Values from experiment

Experiment gives LaIrAs (I41md) a superconducting temperature of 3.1 K.